Ni0.86Ti0.14 | measured | saturation moment per atom 0.103 μB
GdFeAl | measured | saturation moment per atom 2.06 μB
LaMn2Ge2 (0 K) | measured | saturation moment per atom 0.62 μB
La2NiMnO6 (film, double perovskite, on (001) SrTiO3 and LSAT, grown at 300 mTorr O2, 10 K) | measured | saturation moment per atom 0.46 μB